Reported measurements

Task: give the experimental result for Mg2SiO4 (forsterite, average of literature measurements, mostly 20-35 C, 298 K).
Answer: thermal conductivity 4.8 W/(m K)

Task: give the experimental result for TiO2 (polycrystal, sample density 4.175 g/cm3, 1200 K).
Answer: thermal conductivity 3.3 W/(m K)

Q: What thermal conductivity has been measured for KCr(SO4)2(H2O)12 (typical, depends on purity and specimen size, 1 K)?
A: 3.2 W/(m K).

Q: What thermal conductivity has been measured for Ti (commercially pure, grade 2, 673 K)?
A: 19 W/(m K).